| Crystal | E_g (eV) |
|---|---|
| CdLa2S4 | 2.6 |
| CdO | 0.84 |
| SrCdGeS4 | 2.6 |
| Mn0.5Cd0.5S | 2.24 |
| Cd2GeO4 | 3.15 |
| CdI2 | 3.5 |